Values from experiment

Q: What longitudinal speed of sound has been measured for SiO2 (amorphous, fused silica)?
A: 5970 m/s.

Task: give the experimental result for CaF2.
Answer: longitudinal speed of sound 6800 m/s

Q: What longitudinal speed of sound has been measured for Sm0.20Y0.80S (Fm-3m, polycrystal, NaCl type)?
A: 5290 m/s.

Task: give the experimental result for InAs0.91Sb0.09 (F-43m, zincblende, undoped 2.7 um epitaxial layer, along [001], 298 K).
Answer: longitudinal speed of sound 3480 m/s